Reported measurements

Researchers measured Er2Zr2O7 (ceramic, fluorite, corrected to full density, 293 K) and found that its thermal conductivity is 1.41 W/(m K). When U (high purity, 343 K) is measured, the thermal conductivity is 29.73 W/(m K). When TaC (cubic) is measured, the thermal conductivity is 22.2 W/(m K). Researchers measured Ge (undoped, 298 K) and found that its thermal conductivity is 64 W/(m K).